Measured properties

Mg3Al2Si3O12 (pyrope) | measured | bulk modulus 173 GPa
LiTaO3 (constant E, Reuss value from measured single-crystal elastic constants, 298 K) | measured | bulk modulus 125.9 GPa
Th (isothermal, 280 K) | measured | bulk modulus 57.1 GPa
Mg2SiO4 (γ (γ-spinel), adiabatic) | measured | bulk modulus 184 GPa
Fe3C (cementite, paramagnetic state, from equation-of-state fit) | measured | bulk modulus 191 GPa
AgCl (Fm-3m, rock salt, adiabatic, 300 K) | measured | bulk modulus 44.03 GPa
Cs (isothermal, 298 K) | measured | bulk modulus 2 GPa
Cd (298 K) | measured | bulk modulus 49.03 GPa
CaF2 (Fm-3m, fluorite, isothermal, from single-crystal elastic constants, 298 K) | measured | bulk modulus 81.77 GPa
Al (polycrystal, rolled, approximate, 298 K) | measured | bulk modulus 75 GPa
Hf3N4 (cubic) | measured | bulk modulus 227 GPa
Sc (adiabatic, 293 K) | measured | bulk modulus 57 GPa
Ni (unmagnetised, hard, approximate value, 293 K) | measured | bulk modulus 187.6 GPa
InSb | measured | bulk modulus 47 GPa
FeS (FeS IV (HPP), high-pressure phase, EOS fit extrapolated to 0.1 MPa, K' fixed at 4, 600 K) | measured | bulk modulus 62.5 GPa
Xe (solid) | measured | bulk modulus 3.6 GPa